Values from experiment

composition & method & static permittivity \\
\hline
Bi4Ti3O12 (ceramic) & experiment & 108 \\
CaCO3 (R-3c, calcite, at about 100 Hz, in the basal plane) & experiment & 8.54 \\